compound, source, Vickers hardness [kgf/mm²]
W, lab-measured, 385
"Al2O3 (R-3c, corundum, 50 g load)", lab-measured, 2085
"ZrN (Fm-3m, B1)", lab-measured, 1520
"Zn5(CO3)2(OH)6 (C2/m, polycrystal, hydrozincite, natural fine-grained aggregate)", lab-measured, 56
Cr2O3 (hexagonal), lab-measured, 1200
"Pu6Co (I4/mcm, U6Mn type)", lab-measured, 165
"Fe7S8 (pyrrhotite, anisotropic sections)", lab-measured, 248
"B4C (100 g load, 298 K)", lab-measured, 4750
"TiN (Fm-3m, NaCl type, load 0.5 N)", lab-measured, 1990
"Au0.620Ag0.219Pd0.161 (polycrystal, annealed, composition converted from wt%)", lab-measured, 90
"AlN (film, ion-plated hard coating)", lab-measured, 1400
"Al2O3 (hexagonal, load 50-1000 g)", lab-measured, 2100
"Ni40Cu10Al50 (polycrystal, β, melt-spun ribbon, 50 g load, 298 K)", lab-measured, 370
"Fe3C (HV0.02 (20 gf load), carbide in steel)", lab-measured, 820
"Si3N4 (P31c, (001) face, α, HV 0.3)", lab-measured, 2200
"W (polycrystal, high purity)", lab-measured, 300
"SiO2 (quartz, microhardness)", lab-measured, 1080
Mo0.879W0.121 (186 K), lab-measured, 304
MgO (1073 K), lab-measured, 130
"Rh (99% purity, 293 K)", lab-measured, 130
"U (polycrystal, alpha, approximate; cast, gamma extruded, or alpha rolled and annealed, 298 K)", lab-measured, 220
ZrB2 (hexagonal), lab-measured, 2300
HfC, lab-measured, 2600
"V0.927Ga0.073 (polycrystal, swaged and annealed, 41 ppm C)", lab-measured, 180
ZrC, lab-measured, 2900
ZrO2, lab-measured, 1410
"Zr0.8Er0.2O1.9 (Fm-3m, polycrystal, cubic fluorite, arc-melted, 50 g load, nominal composition)", lab-measured, 1500
Au (HV0.1 (0.1 kgf load)), lab-measured, 32
Al (substrate for laser alloying), lab-measured, 22
"AlCu (body-centred orthorhombic, HV0.01)", lab-measured, 794
"Tl2Cu3FeSe4 (bukovite, 20 g load)", lab-measured, 64
KCl (literature value), lab-measured, 9.9